Reported measurements

Experiments find that CsH (at 589 nm) has a refractive index of 1.28.
Experiments find that ZnS (powder, white pigment, average index) has a refractive index of 2.37.
Experiment gives Si3N4 (amorphous, film, at 633 nm) a refractive index of 2.01.
Experiments find that Ca4Al2Fe2O10 (at 589 nm, orthorhombic, least principal value) has a refractive index of 1.96.
Experiments find that CaV2O6(H2O)4 (P-1, at 589 nm, rossite, synthetic, middle principal value) has a refractive index of 1.77.
Experiments find that NaAlSi3O8 (at 589 nm, albite, low-temperature modification, middle principal value) has a refractive index of 1.5326.
Experiments find that PbS (at 16000 nm, 300 K) has a refractive index of 3.68.
Experiment gives LiB3O5 (Pna21, at 532 nm, middle principal value) a refractive index of 1.6065.
Experiment gives ZnS (at 10000 nm, 295 K) a refractive index of 2.202.
Experiment gives ZnO a refractive index of 2.0041.
Experiments find that ZnTe (at 1400 nm, 300 K) has a refractive index of 2.7.
Experiment gives NaAlSiO4 (at 589 nm, middle principal value) a refractive index of 1.534.
Experiments find that KPb26Ag9Cu24Cl62(OH)48 (at 589 nm, boleite, in the basal plane) has a refractive index of 2.05.
Experiments find that SiO2 (amorphous, silica glass) has a refractive index of 1.458.
Experiments find that KBr (at 434 nm) has a refractive index of 1.5814.
Experiment gives KClO4 (Pnma, at 589 nm, orthorhombic, greatest principal value) a refractive index of 1.4769.
Experiment gives FeSO4(H2O)4 (at 589 nm) a refractive index of 1.533.
Experiments find that Rh (film, at 2500 nm, indicative, varies with preparation) has a refractive index of 4.218.
Experiments find that La(OH)3 (at 589 nm, least principal value) has a refractive index of 1.74.
Experiment gives SiO2 (amorphous, at 589.3 nm, fused silica, 293 K) a refractive index of 1.459.
Experiment gives LiB3O5 (at 589.3 nm, middle principal value) a refractive index of 1.6035.
Experiment gives HgS (at 589 nm, cinnabar, along c) a refractive index of 3.26.
Experiments find that Te (at 8500 nm, along c, 298 K) has a refractive index of 6.26.
Experiment gives TiO2 (I41/amd, film, at 500 nm, anatase, epitaxial film) a refractive index of 2.64.